- TmBa2Cu3O7 (orthorhombic 1-2-3, zero resistance): superconducting temperature (experimental) 91.2 K
- La1.8Sr0.2CuO4 (I4/mmm, K2NiF4 type, onset): superconducting temperature (experimental) 37 K
- Cr3Rh (Pm-3n, A15, highest reported, composition may deviate from 3:1): superconducting temperature (experimental) 0.3 K
- V (cubic): superconducting temperature (experimental) 5.1 K
- NiZr2 (I4/mcm, Al2Cu type): superconducting temperature (experimental) 1.52 K
- Tl0.5Pb0.5Sr1.6Ba0.4Ca2Cu3O9 (Tl-1223, Ag-sheathed tape, oxygen content 9+delta): superconducting temperature (experimental) 118 K
- Nb3Ga (Pm-3n, A15, before neutron irradiation): superconducting temperature (experimental) 20.3 K
- NbSnTaV: superconducting temperature (experimental) 6.2 K
- V3Si0.52Ga0.48 (Pm-3n, Cr3Si type): superconducting temperature (experimental) 7.8 K
- Cr3Os (Pm-3n, A15, composition may be off stoichiometry): superconducting temperature (experimental) 4.68 K
- La1.92Sr0.08CuO4: superconducting temperature (experimental) 27 K
- LiFeAs: superconducting temperature (experimental) 16 K